According to lab measurements, CsMn4Cl9 (I41/a) has a density of 3.26 g/cm³.

According to lab measurements, LaB4 has a density of 5.392 g/cm³.

In the laboratory, Np (α, 298 K) shows a density of 20.35 g/cm³.

In the laboratory, In2Te3 (F-43m, sphalerite, high-temperature form) shows a density of 5.8 g/cm³.

In the laboratory, Cu2C2 (face-centered tetragonal, CaC2-like) shows a density of 4.62 g/cm³.

In the laboratory, Pb2CuCl2(OH)4 (P4mm, diaboleite, calculated from unit cell) shows a density of 5.41 g/cm³.

In the laboratory, Ca2Al2Si3O10(OH)2 (prehnite, natural mineral, minor Fe) shows a density of 2.928 g/cm³.

In the laboratory, MnP shows a density of 5.776 g/cm³.